Laboratory data

Researchers measured TaN (P6/mmm, hexagonal, CoSn type) and found that its unit cell is a = 5.191 Å, c = 2.911 Å. Researchers measured Ni53Mn23.5Ga23.5 (polycrystal, 7M martensite, orthorhombic, melt-spun ribbon annealed 1 h at 873 K, 298 K) and found that its unit cell is a = 6.074 Å, b = 5.78 Å, c = 5.537 Å. When CsNdNb2O7 (Dion-Jacobson) is measured, the unit cell is a = 5.472 Å, c = 11.169 Å. When Ag2S (Fm-3m, γ (high-temperature fcc), refined composition Ag-deficient, about Ag1.7S, 923 K) is measured, the unit cell is a = 6.283 Å. When Li (bcc, 0 K) is measured, the unit cell is a = 3.491 Å. Researchers measured Ba0.995La0.00333TiO3 (powder, tetragonal) and found that its unit cell is a = 4 Å, c = 4.022 Å. When La4Ge3S12 (rhombohedral, hexagonal axes) is measured, the unit cell is a = 19.4 Å, c = 8.1 Å. When CeFeO3 (perovskite type, pseudocubic cell) is measured, the unit cell is a = 3.9 Å. When TaSi2 (hexagonal) is measured, the unit cell is a = 4.781 Å. When Sr2FeO3Cl (P4/nmm) is measured, the unit cell is a = 3.92 Å, c = 14.297 Å. When Mn (P4132, β, high-purity sublimed Mn) is measured, the unit cell is a = 6.3 Å. Researchers measured Ca4Al2SO10(H2O)12 (R-3, AFm (monosulphate)) and found that its unit cell is a = 5.76 Å, c = 26.79 Å.